Q: What Grüneisen parameter has been measured for NaF (Fm-3m, NaCl structure)?
A: 1.51.

Q: What Grüneisen parameter has been measured for Y3Al5O12 (bcc, high-temperature value)?
A: 1.3.

Task: give the experimental result for Ta (bcc).
Answer: Grüneisen parameter 1.7

Q: What Grüneisen parameter has been measured for Mg (293 K)?
A: 1.46.

Q: What Grüneisen parameter has been measured for Bi (298 K)?
A: 1.11.

Task: give the experimental result for W (Im-3m, bcc).
Answer: Grüneisen parameter 1.71

Task: give the experimental result for Zn.
Answer: Grüneisen parameter 2.14

Task: give the experimental result for MgAl2O4 (300 K).
Answer: Grüneisen parameter 1.51

Q: What Grüneisen parameter has been measured for MgAl5.2O8.8 (Fd-3m, spinel, 298 K)?
A: 1.56.

Task: give the experimental result for Mg2SiO4 (Pnma, forsterite, 298 K).
Answer: Grüneisen parameter 1.23

Q: What Grüneisen parameter has been measured for Te (from thermal expansion, bulk modulus and heat capacity)?
A: 1.44.

Q: What Grüneisen parameter has been measured for KCl (high-temperature limit)?
A: 1.48.

Task: give the experimental result for CO2 (Pa-3, 150 K).
Answer: Grüneisen parameter 2.17

Q: What Grüneisen parameter has been measured for CaWO4 (tetragonal, Hill average of measured adiabatic single-crystal elastic constants, 293 K)?
A: 1.177.

Q: What Grüneisen parameter has been measured for FeCO3 (R-3c, siderite, derived from measured expansion, bulk modulus, density, heat capacity, 300 K)?
A: 1.17.

Task: give the experimental result for MgO (Fm-3m, rock salt).
Answer: Grüneisen parameter 1.5

Task: give the experimental result for CuCl (298 K).
Answer: Grüneisen parameter 0.84

Q: What Grüneisen parameter has been measured for NiO (trigonal, 296 K)?
A: 1.391.

Q: What Grüneisen parameter has been measured for FeCO3 (R-3c, calcite type, thermodynamic)?
A: 1.17.

Task: give the experimental result for Pb.
Answer: Grüneisen parameter 2.4

Task: give the experimental result for GeO2 (P42/mnm, rutile, thermal, from Hill average bulk modulus, 293 K).
Answer: Grüneisen parameter 1.166

Task: give the experimental result for NaI (Fm-3m, NaCl structure, high-temperature limit).
Answer: Grüneisen parameter 1.71

Task: give the experimental result for MgO (Fm-3m, periclase).
Answer: Grüneisen parameter 1.32

Q: What Grüneisen parameter has been measured for Fe3Al2Si3O12 (Ia-3d, almandine (garnet))?
A: 0.9.

Q: What Grüneisen parameter has been measured for Al2O3 (R-3c, α-Al2O3 (trigonal), from Hill average bulk modulus, 300 K)?
A: 1.274.

Task: give the experimental result for LiCl (Fm-3m, NaCl structure).
Answer: Grüneisen parameter 1.81

Q: What Grüneisen parameter has been measured for KBr (Fm-3m, NaCl structure)?
A: 1.5.

Task: give the experimental result for SiC (high-temperature value).
Answer: Grüneisen parameter 0.76

Q: What Grüneisen parameter has been measured for NaBr (Fm-3m, NaCl structure, 298 K)?
A: 1.72.

Q: What Grüneisen parameter has been measured for Al2O3 (800 K)?
A: 1.36.

Task: give the experimental result for RbF.
Answer: Grüneisen parameter 1.43

Q: What Grüneisen parameter has been measured for LiCl (Fm-3m, NaCl structure, thermodynamic, low temperature)?
A: 0.9.